Experiment gives Cd an elastic constant C11 of 110 GPa.